Laboratory data

By experiment, one obtains for MoS2Eu0.89(NH3)0.9 a Curie-Weiss temperature of 8.8 K.

Measurements on NpCl4 (body-centred tetragonal) yield a Curie-Weiss temperature of 6.9 K.